NH4H2AsO4 (298 K) | lab-measured | unit cell a = 7.7 Å
Eu0.4Gd0.6FeO3 (orthorhombic, 298 K) | lab-measured | unit cell a = 5.36 Å, b = 5.6 Å, c = 7.67 Å
Fe2Te3 (P63/mmc, NiAs type, 60 at.% Te) | lab-measured | unit cell a = 3.82 Å, c = 5.65 Å
URuAl (P-62m, Fe2P type, along c) | lab-measured | unit cell c = 4.03 Å
BaBeF4 (α, barium sulphate type, obtained from aqueous solution) | lab-measured | unit cell a = 8.73 Å
AgTaF6 (tetragonal, KNbF6 type) | lab-measured | unit cell a = 4.99 Å, c = 9.63 Å
Li4UO5 (I4/m, tetragonal) | lab-measured | unit cell a = 6.72 Å, c = 4.45 Å
SiC (α-SiC XIV, rhombohedral, hexagonal axes) | lab-measured | unit cell a = 3.08 Å, c = 98.11 Å
Li0.8Zn2 (Ck) | lab-measured | unit cell a = 4.36 Å, c = 2.51 Å
Sr3P(BO3) (hexagonal) | lab-measured | unit cell a = 5.26 Å, c = 12.71 Å
NaCa2Mg2(VO4)3 (Ia-3d, garnet) | lab-measured | unit cell a = 12.45 Å
Mg0.98Fe0.98Mn0.02Ca0.02SiO4 (olivine) | lab-measured | unit cell a = 4.79 Å, b = 10.34 Å, c = 6.04 Å